Laboratory data

Experiment gives GaAs (F-43m, film, sphalerite, n-type, Te-doped laser active layer) a Knoop hardness of 6.4 GPa. Experiments find that ZrC (500 g load, approximate value) has a Knoop hardness of 13 GPa. Experiment gives SiC (ceramic, 1 kg load, hot pressed at 2100 C with 2.5 wt% AlN, 0.5 wt% B4C and surfactant additives, near full density) a Knoop hardness of 20 GPa.